EuH1.9 (for Eu) | measured | effective paramagnetic moment 7 μB
Cs2CoCl4 (average of principal values, for Co, 296.8 K) | measured | effective paramagnetic moment 4.5 μB
AmO2 (Fm-3m, CaF2 type, for Am) | measured | effective paramagnetic moment 1.5 μB
GdAl3 (for Gd) | measured | effective paramagnetic moment 8.3 μB
MnCl2 (solid, below melting point, for Mn, 348 to 923 K) | measured | effective paramagnetic moment 5.8 μB
NaTiS2 (from susceptibility at one temperature, for Ti, 297 K) | measured | effective paramagnetic moment 0.8 μB
Dy3Al2 (for Dy) | measured | effective paramagnetic moment 11 μB
KEr(MoO4)2 (fit over 20-300 K, for Er, along b) | measured | effective paramagnetic moment 8.4 μB
UBe13 (for U) | measured | effective paramagnetic moment 3 μB
K2PbCo(NO2)6 (low-spin, for Co) | measured | effective paramagnetic moment 1.8 μB
Co (approximate, from well above Curie temperature, for Co) | measured | effective paramagnetic moment 3.1 μB
K2RuF6 (for Ru, 297 K) | measured | effective paramagnetic moment 2.9 μB
FeTe2 (marcasite, for Fe) | measured | effective paramagnetic moment 0.2 μB
YbBa2Cu3O7 (for Yb) | measured | effective paramagnetic moment 3.5 μB
CsMnCl3 (for Mn, 298 K) | measured | effective paramagnetic moment 6.1 μB
La0.968Mn0.968O3 (for Mn) | measured | effective paramagnetic moment 6 μB